Reported measurements

Task: give the experimental result for La3Ga5SiO14 (P321, langasite type, 298 K).
Answer: piezoelectric coefficient d11 6.2 pC/N

Q: What piezoelectric coefficient d11 has been measured for K2S2O6?
A: 1.4 pC/N.